By experiment, one obtains for UAlNi (P-62m, Fe2P type) a unit cell of c = 4.04 Å. By experiment, one obtains for Mn16(AsO2OH)3Si12O30(OH)14 (schallerite) a unit cell of a = 13.4 Å, c = 14.28 Å. Measurements on Rb3C60 (300 K) yield a unit cell of a = 14.42 Å. By experiment, one obtains for HfC a unit cell of a = 4.64 Å. By experiment, one obtains for V3Si (Pm-3n, A15) a unit cell of a = 4.72 Å. By experiment, one obtains for SbBr3 (β) a unit cell of a = 8.25 Å, b = 9.96 Å, c = 6.68 Å. Measurements on CaCO3 (P63/mmc, vaterite, hexagonal cell) yield a unit cell of a = 7.13 Å, c = 16.98 Å. Measurements on TiCr1.9H2.9 (P63/mmc, MgZn2 type) yield a unit cell of a = 5.17 Å, c = 8.52 Å. By experiment, one obtains for LiNaSO4 (ceramic, disordered hexagonal, quenched with a small percentage of Li2CO3, 298 K) a unit cell of a = 7.63 Å, c = 9.86 Å. By experiment, one obtains for YH2 (Fm-3m, fluorite, 298 K) a unit cell of a = 5.21 Å. By experiment, one obtains for Al13Fe4 (λ) a unit cell of a = 15.49 Å, b = 8.08 Å, c = 12.47 Å. Measurements on GdNbO4 (M (monoclinic)) yield a unit cell of a = 5.37 Å, b = 11.09 Å, c = 5.11 Å. By experiment, one obtains for CaBAsO5 (hexagonal) a unit cell of a = 6.86 Å, c = 13.56 Å. Measurements on PbSeO4 (powder, α) yield a unit cell of a = 7.16 Å, b = 7.41 Å, c = 6.97 Å. Measurements on CuS (hexagonal) yield a unit cell of a = 3.8 Å, c = 16.43 Å. Measurements on MnNb2O6 (niobite (columbite) type) yield a unit cell of a = 14.39 Å, b = 5.77 Å, c = 5.08 Å.